Experimental results

## MnO (fcc cation lattice)
Measured results
Néel temperature: 116 K

## Y0.35Ca0.65MnO3 (Pnma, powder, orthorhombic perovskite, approximate)
Measured results
Néel temperature: 125 K